Cs2LiYBr6 possesses an energy gap of about 5.7 eV.

Li4SnS4 is a wide-gap material whose energy gap is 3.54 eV.